composition, source, thermal conductivity [W/(m K)]
"Si (lattice part, undoped, approximate, 298 K)", lab-measured, 140
"Se (trigonal (point group 32), along c, 273 K)", lab-measured, 4.8
"W (bcc, 298 K)", lab-measured, 166
"SiC (ceramic, alpha, sintered, about 97% dense, 298 K)", lab-measured, 126
"SiC (polycrystal, β, cubic, CVD, peak value, 173 K)", lab-measured, 485
"ZrB2 (ceramic, hot pressed, milled with WC, grain size 6 um, 1598 K)", lab-measured, 67
"Al2O3 (ceramic, hot pressed, essentially pure tool ceramic, 373 K)", lab-measured, 29
"MgO (cubic, 573 K)", lab-measured, 20
"Gd2Zr2O7 (Fd-3m, ceramic, pyrochlore, approximate value, 973 K)", lab-measured, 1.6
"Al2O3 (sapphire, synthetic, 200 K)", lab-measured, 82
"PbSe (cubic, 250 K)", lab-measured, 2
"SiO2 (amorphous, fused silica)", lab-measured, 1.2
Al (rounded value), lab-measured, 220
"C (graphite, pyrolytic, in the basal plane, 800 K)", lab-measured, 667
"Al2O3 (ceramic, 99.5% purity)", lab-measured, 30
Ir0.25Pt0.75, lab-measured, 16